By experiment, one obtains for Pb2(UO2)(TeO3)3 (monoclinic, calculated from X-ray cell) a density of 7.42 g/cm³.